Values from experiment

compound, source, unit cell
"HoMo6S8 (R-3, rhombohedral, hexagonal axes)", lab-measured, "a = 9.08 Å, c = 11.26 Å"
"Al4Cu9 (P-43m, γ brass, Al4Cu9 type)", lab-measured, a = 8.7 Å
TiOCl (FeOCl type), lab-measured, "a = 3.79 Å, b = 8.03 Å, c = 3.38 Å"
"U2Co3Al (P63/mmc, MgZn2 type)", lab-measured, "a = 5.12 Å, c = 7.693 Å"
"Ti (P63/mmc, α, hcp (A3))", lab-measured, "a = 2.93 Å, c = 4.68 Å"
"YBa2Cu3O6.91 (powder, orthorhombic)", lab-measured, "a = 3.818 Å, b = 3.88 Å, c = 11.665 Å"
LaP (rock salt), lab-measured, a = 6.025 Å
K6Ge2Se6, lab-measured, "a = 9.076 Å, b = 12.851 Å, c = 8.48 Å"
"Sb (R-3m, A7, alpha-arsenic type)", lab-measured, "a = 4.3 Å, c = 11.252 Å"
"ThCo (TlI type, Amma setting)", lab-measured, "a = 4.16 Å, b = 3.74 Å, c = 10.88 Å"
SbF3 (orthorhombic), lab-measured, "a = 7.25 Å, b = 7.49 Å, c = 4.95 Å"
"NH4HF2 (orthorhombic, F5_8)", lab-measured, "a = 8.17 Å, b = 8.416 Å, c = 3.676 Å"
"Mn1.65Zn0.9Sn0.45O4 (I41/amd, hausmannite type, face-centred tetragonal cell, a' = a*sqrt2; quenched from 1100 C)", lab-measured, a = 8.393 Å
K2SeO4 (orthorhombic), lab-measured, "a = 6.032 Å, b = 10.421 Å, c = 7.615 Å"
"Fe3Si (Fm-3m, α1, DO3 type)", lab-measured, a = 5.608 Å
Ca(B(OH)4)2(H2O)2 (hexahydroborite), lab-measured, "a = 8.006 Å, b = 8.012 Å, c = 6.649 Å"
"CrMnAs (P4/nmm, Cu2Sb type)", lab-measured, "a = 3.88 Å, c = 6.28 Å"
Na2SeO3 (monoclinic), lab-measured, "a = 6.849 Å, b = 10.002 Å, c = 4.904 Å"
"AlFe3 (body-centred cubic, disordered (random))", lab-measured, a = 2.893 Å
Ni49.3Mn29.9Ga20.8 (NM martensite), lab-measured, "a = 5.47 Å, c = 6.55 Å"
YBa2Cu3O7 (orthorhombic), lab-measured, "a = 3.83 Å, b = 3.89 Å, c = 11.68 Å"
"AlO(OH) (diaspore, Pbnm setting)", lab-measured, "a = 4.4 Å, b = 9.38 Å, c = 2.83 Å"
HgLu4S7 (tetragonal), lab-measured, "a = 11.03 Å, c = 8.33 Å"
"SnO2 (P42/mnm, rutile type)", lab-measured, "a = 4.75 Å, c = 3.19 Å"